Measured properties

Co2N (anti-CaCl2 type) | lab-measured | unit cell a = 4.606 Å, b = 4.344 Å, c = 2.853 Å